[experimental] Mg3Al2Si3O12 (Ia-3d, pyrope garnet): density = 3.6 g/cm³
[experimental] CaSiO3 (pseudowollastonite, 298 K): density = 2.9 g/cm³
[experimental] CaNdAl3O7 (P-421m, melilite type): density = 4 g/cm³
[experimental] Se (hexagonal (gray), 293 K): density = 4.8 g/cm³
[experimental] Al2O3 (α, theoretical (fully dense)): density = 4 g/cm³
[experimental] Fe2O3 (R-3c, hematite, calculated from the measured unit cell): density = 5.3 g/cm³
[experimental] NaNO3 (given as specific gravity): density = 2.3 g/cm³
[experimental] TiC (film, specific gravity): density = 4.9 g/cm³
[experimental] Ag3SbS3 (R3c, pyrargyrite, specific gravity of mineral): density = 5.8 g/cm³
[experimental] ThB18 (observed density, structure undetermined): density = 4.4 g/cm³
[experimental] KCo(NH3)2(NO2)4 (orthorhombic): density = 2.2 g/cm³
[experimental] Fe4(PO4)3(OH)3(H2O)12 (cacoxenite): density = 2.3 g/cm³
[experimental] TeO3: density = 5.6 g/cm³
[experimental] LiNbO3 (298 K): density = 4.7 g/cm³
[experimental] MgAlB14 (nominal composition, metal sites partly occupied): density = 2.6 g/cm³
[experimental] MgFe2O4 (Fd-3m, spinel, calculated from cell): density = 4.5 g/cm³
[experimental] Cu2CoGeS4 (tetragonal, from X-ray lattice parameters): density = 4.4 g/cm³
[experimental] PbTlAs5S9 (hutchinsonite): density = 4.6 g/cm³
[experimental] Al2(UO2)3(PO4)2(OH)6(H2O)10 (P21/c, phuralumite): density = 3.5 g/cm³
[experimental] Zn2(AsO4)(OH) (adamite, natural mineral): density = 4.4 g/cm³
[experimental] LiAlSi2O6 (β-spodumene, tetragonal): density = 2.4 g/cm³
[experimental] CaNd2(UO2)(CO3)4(OH)2(H2O)6 (shabaite-(Nd), calculated from X-ray cell): density = 3.2 g/cm³
[experimental] NaSCN (rhombic, 293 K): density = 1.7 g/cm³
[experimental] YAlO3 (given as specific gravity): density = 5.3 g/cm³
[experimental] CaMg0.247Fe0.706Mn0.046(CO3)2 (ankerite): density = 3.1 g/cm³
[experimental] Si3N4 (ceramic, hot-isostatic pressed, commercial grade): density = 3.2 g/cm³
[experimental] (Cl2AlNPCl3)2 (triclinic): density = 1.9 g/cm³
[experimental] KNO3 (specific gravity relative to water): density = 2.1 g/cm³
[experimental] ZrAs1.86 (orthorhombic): density = 6.8 g/cm³
[experimental] CaMgB6O11(H2O)11 (inderborite, monoclinic, specific gravity of mineral): density = 2 g/cm³
[experimental] ZnCO3 (R-3c, smithsonite): density = 4.3 g/cm³
[experimental] ClF2SbF6 (P-1, X-ray density): density = 3.3 g/cm³